ZnO (for Zn, 1180 to 1430 K) was studied experimentally, and its diffusion prefactor D0 equals 30 cm²/s.
Ag (for Sb, 743 to 1215 K) was studied experimentally, and its diffusion prefactor D0 equals 0.169 cm²/s.
Sn (for Co, 413 to 490 K) was studied experimentally, and its diffusion prefactor D0 equals 5.5 cm²/s.
Fe (Fm-3m, austenite, 0-0.7 at% Ti, for Ti, 1348 to 1498 K) was studied experimentally, and its diffusion prefactor D0 equals 0.15 cm²/s.
As measured, Au (for Sb, 1003 to 1278 K) is found to have a diffusion prefactor D0 of 0.011 cm²/s.
GaAs (doubly positive defect term (D++), p-type dopant, for Zn) was studied experimentally, and its diffusion prefactor D0 equals 0.6 cm²/s.
As measured, GaAs (for Fe, 1023 to 1323 K) is found to have a diffusion prefactor D0 of 0.0022 cm²/s.
Ni (dilute solution, for C, 1073 to 1123 K) was studied experimentally, and its diffusion prefactor D0 equals 0.13 cm²/s.
Ni (for Ag, 1297 to 1693 K) was studied experimentally, and its diffusion prefactor D0 equals 8.94 cm²/s.
As measured, Fe0.971Si0.029 (polycrystal, for Fe, 1240 to 1689 K) is found to have a diffusion prefactor D0 of 0.44 cm²/s.
Ni75.9Al24.1 (Pm-3m, L1_2, for Ni) was studied experimentally, and its diffusion prefactor D0 equals 3.1 cm²/s.
Cu (for Cu) was studied experimentally, and its diffusion prefactor D0 equals 0.78 cm²/s.
PbI2 (for Pb) was studied experimentally, and its diffusion prefactor D0 equals 10.6 cm²/s.
As measured, Fe (Fm-3m, gamma, chemical diffusion, 0-0.7 at% Ti, for Ti, 1348 to 1498 K) is found to have a diffusion prefactor D0 of 0.15 cm²/s.
As measured, V (for P, 1473 to 1723 K) is found to have a diffusion prefactor D0 of 0.025 cm²/s.
As measured, KBr (Fm-3m, NaCl structure, for Br, 763 to 1003 K) is found to have a diffusion prefactor D0 of 0.02 cm²/s.
As measured, Si (intrinsic, low boron concentration, for B) is found to have a diffusion prefactor D0 of 3.17 cm²/s.
Fe0.85S (P63/mmc, NiAs type, for Fe, along c, 623 to 970 K) was studied experimentally, and its diffusion prefactor D0 equals 0.0076 cm²/s.
NiO (for Ni) was studied experimentally, and its diffusion prefactor D0 equals 0.00044 cm²/s.
As measured, KI (for I, 703 to 963 K) is found to have a diffusion prefactor D0 of 0.0012 cm²/s.
Ni (Fm-3m, fcc, for Mo, 1423 to 1673 K) was studied experimentally, and its diffusion prefactor D0 equals 3 cm²/s.
W (for N, 1273 to 2073 K) was studied experimentally, and its diffusion prefactor D0 equals 0.00237 cm²/s.
As measured, SiO2 (amorphous, for Au) is found to have a diffusion prefactor D0 of 1.52e-07 cm²/s.
Au0.9Ni0.1 (63Ni tracer, for Ni, 1153 to 1213 K) was studied experimentally, and its diffusion prefactor D0 equals 0.8 cm²/s.